Measured properties

composition	thermal conductivity (lab-measured) [W/(m K)]
MoSi2 (1373 K)	17.2
BaCu2Te2 (298 K)	0.9
Pt (fcc, 293 K)	70.1
KGd(WO4)2 (Nd-doped)	3.8
Mg2SiO4 (forsterite, 1273 K)	3
InSe (R3m, γ, along c)	1.74
SiC (673 K)	71.2
Ag (80 K)	470
Al2O3 (ceramic, 99.5% alumina, bulk density 3.85 g/cm3, 673 K)	13.6
NaAl11O17 (polycrystal, beta alumina, 300 K)	3
Al2O3 (R-3c, corundum, 250 K)	58
Cu (oxygen-free copper, C10200, wrought)	391
SiC (ceramic, pressureless sintered, 98-99% SiC, <2% porosity, guideline value, 873 K)	50
Ti2AlC (ceramic, 298 K)	40
Ti (293 K)	23
Mo (273 K)	139
Pb (fcc)	36
Mg (solid at the melting point)	145
Cu (pure, 773 K)	358
SnS (undoped, total, along c, 873 K)	0.82
Yb0.05Y0.95AlO3 (along b, 298 K)	8.3
TiO2 (polycrystal, 800 K)	3.95
Tb22Fe67Co11 (amorphous, film)	7
LiTaO3 (R3c, congruent composition, 298 K)	4.6
ThO2 (polycrystal, hot pressed, 311 K)	17
SiC (ceramic, ceramic of density 2.9 g/cm3)	81
Nb (Im-3m, bcc, 300 K)	59
C (graphite, pyrolytic, along c, 400 K)	4.15
Al (99%, cold-drawn wire, 100 K)	240
Bi2Se3 (bulk, 300 K)	4
GaN (HVPE on sapphire, substrate removed, dislocation density about 1e6 cm-2, 298 K)	265
MgO (1000 K)	9.2